## Na8K3Fe(SO4)6(OH)2(H2O)10 (at 589 nm, ungemachite, in the basal plane)
Measured results
refractive index: 1.502

## SnO2 (film, antireflection coating)
Measured results
refractive index: 2

## YFeO3 (at 220-350 GHz, along b, 298 K)
Measured results
refractive index: 4.578

## NaAlSi2O6 (at 589 nm, jadeite, average for natural mineral, middle principal value)
Measured results
refractive index: 1.66

## KUO2VO4 (at 589 nm, greatest principal value)
Measured results
refractive index: 2.1

## Mg7(SiO4)3F2 (Pnma, at 589 nm, humite, synthetic F end member, greatest principal value)
Measured results
refractive index: 1.63

## H2O (at 687 nm, ice, in the basal plane)
Measured results
refractive index: 1.3064

## SnO2 (film, approximate, visible to near infrared)
Measured results
refractive index: 2

## BaSO4 (at 589 nm, barite, average for natural mineral, middle principal value)
Measured results
refractive index: 1.638

## BaF2 (Fm-3m, at 2600 nm, fluorite)
Measured results
refractive index: 1.4626

## NH4HSO4 (at 589 nm, orthorhombic, greatest principal value)
Measured results
refractive index: 1.51

## InSb (F-43m, zincblende, about 540-590 nm where possible)
Measured results
refractive index: 4.22

## LaF3 (at 550 nm, birefringent)
Measured results
refractive index: 1.6

## RbI (Fm-3m, at 589 nm, NaCl structure, 298 K)
Measured results
refractive index: 1.6474

## NaCaAlSi2O7 (at 589 nm, melilite, in the basal plane)
Measured results
refractive index: 1.58

## Fe2O3 (film, at 550 nm)
Measured results
refractive index: 2.72

## YAlO3 (at 1000 nm, middle principal value, 293 K)
Measured results
refractive index: 1.9251

## NaAl3Si3O10(OH)2 (at 589 nm, paragonite, middle principal value)
Measured results
refractive index: 1.609

## GaAs (F-43m, zincblende, 298 K)
Measured results
refractive index: 3.7

## FeAl2O4 (at 589 nm, hercynite)
Measured results
refractive index: 1.83

## BaAl2O4(H2O)4 (at 589 nm, least principal value)
Measured results
refractive index: 1.625

## KB5O8(H2O)4 (at 650 nm, along c, 298 K)
Measured results
refractive index: 1.4196

## Ir (at 400 nm)
Measured results
refractive index: 1.68

## C (Fd-3m, at 430.8 nm, diamond)
Measured results
refractive index: 2.451